Measured properties

By experiment, one obtains for PbBi2S4 (galenobismutite) a unit cell of b = 14.49 Å, c = 4.08 Å.

Measurements on Cu2MnIn (Fm-3m, L2_1 Heusler) yield a unit cell of a = 6.21 Å.

By experiment, one obtains for MnS (P63mc, wurtzite) a unit cell of c = 6.446 Å.

Measurements on TlHoS2 (monoclinic, unique axis c) yield a unit cell of a = 6.99 Å, b = 15.89 Å.

By experiment, one obtains for K2AuSb (powder, orthorhombic, Na2AuAs type) a unit cell of a = 10.459 Å, b = 7.861 Å, c = 6.5 Å.

By experiment, one obtains for MnEr2S4 (MnY2S4 type) a unit cell of a = 12.52 Å, b = 12.63 Å, c = 3.75 Å.

By experiment, one obtains for La9.33Si6O26 (P63/m, apatite) a unit cell of a = 9.719 Å, c = 7.183 Å.

By experiment, one obtains for K2PbCu(NO2)6 (J2_1 or related structure) a unit cell of a = 10.6 Å.

By experiment, one obtains for Ir2Si (Ni2Si type) a unit cell of a = 7.615 Å, b = 5.28 Å, c = 3.98 Å.

By experiment, one obtains for Cu2Mg2(OH)6(CO3)(H2O)2 (callaghanite) a unit cell of a = 10.06 Å, b = 11.8 Å, c = 8.24 Å.

Measurements on PtTe (P63/mmc, NiAs type) yield a unit cell of a = 4.111 Å, c = 5.446 Å.

Measurements on FeAl (body-centred cubic) yield a unit cell of a = 2.913 Å.

By experiment, one obtains for SnBr4 (monoclinic, P21/a setting) a unit cell of a = 10.66 Å, b = 7.1 Å, c = 10.59 Å.

Measurements on Ga3Nd5 (I4/mcm, Cr5B3 type) yield a unit cell of a = 7.881 Å, c = 14.395 Å.

Measurements on ThSi2 (I41/amd, α, ThSi2 type) yield a unit cell of a = 4.126 Å, c = 14.346 Å.

By experiment, one obtains for Ca3Mn(OH)6(SO4)(CO3)(H2O)12 (P63, jouravskite) a unit cell of a = 11.06 Å, c = 10.5 Å.